Reported measurements

Researchers measured Nd2Co12Si2B and found that its unit cell is a = 8.621 Å, c = 11.732 Å.

When S7NH (orthorhombic) is measured, the unit cell is a = 7.55 Å, b = 7.86 Å, c = 13.08 Å.